## LiGaO2 (orthorhombic)
Experimental results
elastic constant C33: 140 GPa

## RbH2PO4 (KDP type)
Experimental results
elastic constant C33: 53 GPa

## ZnO (hexagonal, 293 K)
Experimental results
elastic constant C33: 221 GPa

## FeSiO3 (ferrosilite (orthorhombic pyroxene), 298 K)
Experimental results
elastic constant C33: 175 GPa

## SiO2 (α-cristobalite, 298 K)
Experimental results
elastic constant C33: 42 GPa